- GaAs ((100) face, n-type, clean surface, with Fe): Schottky barrier for electrons (experimental) 0.72 eV
- CdTe (n-type, clean surface, approximate, lower of two recurring values, with Au): Schottky barrier for electrons (experimental) 0.6 eV
- GaAs (n-type, vacuum-cleaved surface, with Au, 300 K): Schottky barrier for electrons (experimental) 0.9 eV
- PbO (n-type, with Ni, 300 K): Schottky barrier for electrons (experimental) 0.96 eV
- GaN (approximate, n-type, vertical Schottky diode, with Pt): Schottky barrier for electrons (experimental) 0.9 eV
- GaAs ((-1-1-1) face, laterally homogeneous contact, image-force corrected, with MnSb): Schottky barrier for electrons (experimental) 0.94 eV
- GaAs (n-type, NH4OH:H2O2:H2O etched (residual oxide 8-10 A), as-deposited contact, with Cr): Schottky barrier for electrons (experimental) 0.68 eV
- Si0.82Ge0.18 (amorphous, film, hydrogenated (a-SiGe:H), ideality factor 1.24, with Pt, 298 K): Schottky barrier for electrons (experimental) 0.85 eV
- GaN (film, as-grown surface, with Ti): Schottky barrier for electrons (experimental) 0.36 eV
- Si (amorphous, film, hydrogenated amorphous silicon (a-Si:H), with Cr): Schottky barrier for electrons (experimental) 0.83 eV
- Si (n-type, highest reported value, with Ni, 300 K): Schottky barrier for electrons (experimental) 0.74 eV
- Si ((111) face, n-type, not corrected for image-force lowering, with Pd): Schottky barrier for electrons (experimental) 0.71 eV